Reported measurements

Pd0.942Mn0.058 (polycrystal, fit up to 40 K) | lab-measured | Curie-Weiss temperature 1.7 K
Pd0.995Gd0.005 | lab-measured | Curie-Weiss temperature 0.5 K
Eu3SiO5 | lab-measured | Curie-Weiss temperature 19 K
MnCl2 (R-3m, trigonal) | lab-measured | Curie-Weiss temperature -3.3 K
Mg0.89Cr2O3.89 (fit 150-300 K) | lab-measured | Curie-Weiss temperature -401 K
PrRu4Sb12 (Im-3, filled skutterudite) | lab-measured | Curie-Weiss temperature -11 K
K2TcCl6 (Fm-3m, face-centred cubic, K2PtCl6 type) | lab-measured | Curie-Weiss temperature -87 K
CuBeF4(H2O)5 (paramagnetic Cu sublattice at (1/2,1/2,0) only) | lab-measured | Curie-Weiss temperature 0.07 K
SmBa2Cu3O7 (orthorhombic 1-2-3) | lab-measured | Curie-Weiss temperature -17.9 K
UAl7.5Cu4.5 (I4/mmm, ThMn12 type, Curie-Weiss fit 40 to 180 K) | lab-measured | Curie-Weiss temperature -138 K
HoMnO3 (hexagonal, Curie-Weiss fit above the Néel temperature TN1) | lab-measured | Curie-Weiss temperature -35 K
Ho (polycrystal or average) | lab-measured | Curie-Weiss temperature 83 K
ZnMn0.5Ga1.5O4 (spinel, slowly cooled) | lab-measured | Curie-Weiss temperature -95 K
Zn0.5Ge0.5CuMnO4 (spinel) | lab-measured | Curie-Weiss temperature -84 K
TlMnF3 (Pm-3m, cubic) | lab-measured | Curie-Weiss temperature -125 K
CoO (fcc cation lattice) | lab-measured | Curie-Weiss temperature -330 K
ZnMg0.5Mn0.5Fe0.5Ti0.5O4 (Fd-3m, spinel, Curie-Weiss fit 300-1300 K) | lab-measured | Curie-Weiss temperature -110 K
Tm (polycrystalline or average) | lab-measured | Curie-Weiss temperature 2.3 K
Fe0.91O (970 to 1500 K) | lab-measured | Curie-Weiss temperature -100 K
YbP | lab-measured | Curie-Weiss temperature -7.97 K
MnB2 | lab-measured | Curie-Weiss temperature 148 K
Li4NiTeO6 (C2/m, Curie-Weiss fit above 100 K) | lab-measured | Curie-Weiss temperature -11.4 K
CeAl2 | lab-measured | Curie-Weiss temperature -41 K
V2O3 (fit above 500 K, with constant term, in the basal plane) | lab-measured | Curie-Weiss temperature -743 K